{"formula": "Fe3O4 (magnetite, sextet with isomer shift 0.31 mm/s; mineral in coal, for Fe, 298 K)", "source": "experimental", "hyperfine field [kOe]": 495}
{"formula": "Cr0.1Co0.4Zn0.5Fe2O4 (Fd-3m, spinel, tetrahedral A site, for Fe, 298 K)", "source": "experimental", "hyperfine field [kOe]": 513.87}
{"formula": "CdCr2S4 (Fd-3m, polycrystal, spinel, isotropic part, for Cr, 4.2 K)", "source": "experimental", "hyperfine field [kOe]": 191}
{"formula": "Co2MnSi (Fm-3m, L21, dilute 57Fe impurity on Co site, from 57Co doping; field negative, for Fe)", "source": "experimental", "hyperfine field [kOe]": 115}
{"formula": "Fe3O4 (powder, magnetite, spinel, A site, prepared from ferrous sulfate, for Fe)", "source": "experimental", "hyperfine field [kOe]": 492}
{"formula": "FeOOH (α, for Fe, 80 K)", "source": "experimental", "hyperfine field [kOe]": 481}
{"formula": "Fe2F5(H2O)7 (Fe2+ in Fe(OH2)6 octahedra, for Fe, 1.3 K)", "source": "experimental", "hyperfine field [kOe]": 146}
{"formula": "Ca0.3Gd2.7Sn0.3Fe4.7O12 (garnet, octahedral a site, for Sn, 290 K)", "source": "experimental", "hyperfine field [kOe]": 155}
{"formula": "NiCl2(H2O)6 (for Ni)", "source": "experimental", "hyperfine field [kOe]": 46}
{"formula": "Ni(IO3)2(H2O)2 (internal field, antiferromagnetic state, near 0 K, for I)", "source": "experimental", "hyperfine field [kOe]": 3.4}
{"formula": "Fe2B (for Fe, 300 K)", "source": "experimental", "hyperfine field [kOe]": 241}
{"formula": "U(Pt0.95Pd0.05)3 (antiferromagnetic state, for Pt)", "source": "experimental", "hyperfine field [kOe]": 32}